Measured properties

compound, source, Curie-Weiss temperature [K]
"Fe (β1, Curie-Weiss fit over 1047-1101 K, 1047 to 1101 K)", experimental, 1050
Tm (polycrystal or average), experimental, 2.3
"Gd1.2Mo6Se8 (R-3, polycrystal, Chevrel)", experimental, -1.7
CeAl, experimental, -19
"YbNi2Sn (Fm-3m, L2_1 (Heusler))", experimental, -38
Fe (paramagnetic Curie point), experimental, 1090
Co0.03Au0.97, experimental, -36
"Ce (β, fit above 80 K)", experimental, -50
Tb2NiB10 (Pbam), experimental, -27
GdBe13 (fit above 19 K), experimental, 35
CuSO4, experimental, -79
"Ba2ScO3CoP (polycrystal, impurity phase possibly present)", experimental, -36
"CaLa0.3Pr0.7BaCu3O7 (polycrystal, tetragonal, Curie-Weiss fit with temperature-independent term)", experimental, -18
YbInCu4 (above valence transition), experimental, -15
"NaFe3(SO4)2(OH)6 (R-3m, jarosite)", experimental, -667
TbRhIn5 (along [100]), experimental, -88
Mn0.33NbS2 (P6322), experimental, 68
TmBa2Cu3O7 (oxygen deficiency delta unspecified; Curie-Weiss fit), experimental, -37
"UN (Fm-3m, NaCl type)", experimental, -325
"Pr2AgIn3 (P63/mmc, polycrystal, CaIn2 type, modified Curie-Weiss fit above 20 K)", experimental, -4.9
"Er2Sn2O7 (Fd-3m, pyrochlore)", experimental, -14
FeSO4, experimental, -16
"PrRu4As12 (Im-3, filled skutterudite)", experimental, -6.2
"MnDy4Se7 (monoclinic, MnDy4S7 type)", experimental, -10
Sm3S4 (from low-temperature fit including crystal-field and Van Vleck terms), experimental, -1
CuSO4(H2O)5 (field along magnetic axis), experimental, -0.6
"YbPdBi (F-43m, MgAgAs type)", experimental, -9
"RbMnF5 (powder, approximate, obeys Curie law 90-295 K)", experimental, 0
"TmMn4Al8 (I4/mmm, ThMn12 type)", experimental, 5
"YbAlB4 (α, Curie-Weiss fit above 150 K, 0.1 T, along c)", experimental, -110
"Cs2MnCl4 (I4/mmm, α (low-temperature, K2NiF4 type), uncertainty 10 K)", experimental, -140
"PrFe4P12 (Im-3, filled skutterudite)", experimental, -16